K2SbF2Cl3 (Eg = 4.01 eV) is a wide-gap material.

Take the band gap of K2CdSnS4 to be 2.2 eV.